Experiments find that NiI2 (R-3m, CdCl2 type) has a melting point of 780 °C.